[experimental] YbPd2Sn: magnetic order = antiferromagnetic
[experimental] FeO (halite, rhombohedrally distorted): magnetic order = antiferromagnetic